Reported measurements

When GdNi2 (cubic Laves, for Gd) is measured, the effective paramagnetic moment is 7.82 μB.
When Er2(SO4)3(H2O)8 (mean moment, for Er, 140 K) is measured, the effective paramagnetic moment is 9.291 μB.
Researchers measured CdPdF4 (Pa-3, CaF2 variant, for Pd, 298 K) and found that its effective paramagnetic moment is 2.59 μB.
Researchers measured RuEu1.5Ce0.5Sr2Cu2O10 (ceramic, Ru-1222, Ru contribution after subtracting Nb analogue, nominal oxygen content, for Ru) and found that its effective paramagnetic moment is 2.15 μB.
When MnGa6 (for Mn) is measured, the effective paramagnetic moment is 0.63 μB.
Researchers measured CeCuSn (P63/mmc, CaIn2 type, for Ce) and found that its effective paramagnetic moment is 2.59 μB.
When K3Fe(CN)6 (low spin, for Fe, 80 K) is measured, the effective paramagnetic moment is 2.2 μB.
When CoGa0.25Al1.75O4 (Fd-3m, spinel, quenched from 1073 K, for Co) is measured, the effective paramagnetic moment is 4.64 μB.
When Fe0.008Cu0.992 (spin-glass alloy, clusters may enhance moment, for Fe) is measured, the effective paramagnetic moment is 7.5 μB.
Researchers measured CeRhSi3 (I4mm, BaNiSn3 type, Curie-Weiss fit above about 150 K, for Ce, along c) and found that its effective paramagnetic moment is 2.65 μB.
Researchers measured LiUO3 (for U, 100 to 300 K) and found that its effective paramagnetic moment is 0.57 μB.
When HoPd2Si2 (for Ho) is measured, the effective paramagnetic moment is 10.5 μB.